Reported measurements

compound	Schottky barrier for electrons (measured) [eV]
GaAs (film, 1e+16 carriers per cm³, MOCVD-grown GaAs, metal deposited in UHV, with Ho)	0.74
GaAs (approximate, unannealed contact, with Ti)	0.82
Si ((111) face, type A epitaxial interface, with NiSi2)	0.65
Si (n-type, with RhSi, 300 K)	0.7
GaAs (n-type, typical value, with Pt)	0.84
SiC (P63mc, (0001) face, 4H, as deposited, with Mo)	1.08
CdS (vacuum cleaved, with Cu, 300 K)	0.35
CdS ((10-10) face, UHV-cleaved, no interlayer, with Au, 298 K)	0.8